Researchers measured Fe0.938Si0.062 (3.2% Si by weight, along [110]) and found that its Young's modulus is 197 GPa.